Measured properties

## Fe0.5Mn0.5 (bulk)
Lab-measured results
Néel temperature: 490 K

## NdCo2Si2
Lab-measured results
Néel temperature: 32 K

## NpP (Fm-3m, NaCl type, upper limit of incommensurate magnetic order)
Lab-measured results
Néel temperature: 130 K

## GeCu2O4 (spinel)
Lab-measured results
Néel temperature: 33 K

## Ba3NbFe3Si2O14 (langasite)
Lab-measured results
Néel temperature: 26 K

## Ce0.87La0.13Ru2Si2
Lab-measured results
Néel temperature: 3.8 K

## CoO (Fm-3m, NaCl type)
Lab-measured results
Néel temperature: 291 K

## NdCo2Ge2 (I4/mmm)
Lab-measured results
Néel temperature: 28 K

## Ir0.25Mn0.75
Lab-measured results
Néel temperature: 730 K

## Fe9(PO4)O8 (Cmmm)
Lab-measured results
Néel temperature: 217 K

## HoAgSn (P63/mmc, CaIn2 type)
Lab-measured results
Néel temperature: 15 K

## EuTe (film, epitaxial MBE film on Si(100), 5000 Oe in plane)
Lab-measured results
Néel temperature: 10.5 K

## Tb (onset of helical order)
Lab-measured results
Néel temperature: 228 K

## LuFe2O4
Lab-measured results
Néel temperature: 240 K

## YFeO3 (perovskite)
Lab-measured results
Néel temperature: 648 K

## Nd (higher of two listed transitions)
Lab-measured results
Néel temperature: 18 K

## NdMg3
Lab-measured results
Néel temperature: 6 K

## FeOOH (Cmcm, γ)
Lab-measured results
Néel temperature: 75 K

## Eu
Lab-measured results
Néel temperature: 90 K

## UOS (tetragonal)
Lab-measured results
Néel temperature: 55 K

## YMnO3 (hexagonal)
Lab-measured results
Néel temperature: 72 K

## Dy (nonconical helix below this)
Lab-measured results
Néel temperature: 179 K

## K2NiF4 (I4/mmm, tetragonal)
Lab-measured results
Néel temperature: 97 K

## EuSO4 (Pnma, BaSO4 type, magnetic ordering, antiferromagnetism presumed)
Lab-measured results
Néel temperature: 0.43 K

## Mn3N2 (η, approximate)
Lab-measured results
Néel temperature: 925 K

## CePd2Si2 (I4/mmm, ThCr2Si2 type, approximate)
Lab-measured results
Néel temperature: 10 K

## FeS (hexagonal layer, weighted mean of several measurement methods)
Lab-measured results
Néel temperature: 613 K

## Sr3Fe2O7 (I4/mmm, approximate; fully oxygenated; incommensurate magnetic phase below)
Lab-measured results
Néel temperature: 115 K

## V2O3 (monoclinic, approximate, first-order transition with monoclinic distortion)
Lab-measured results
Néel temperature: 150 K

## FeS (F-43m, zincblende)
Lab-measured results
Néel temperature: 234 K

## Bi2Fe(SeO3)2OCl3 (P21/m, powder, monoclinic)
Lab-measured results
Néel temperature: 13 K

## ErBa2Cu3O7 (orthorhombic 1-2-3, rare-earth sublattice ordering)
Lab-measured results
Néel temperature: 0.553 K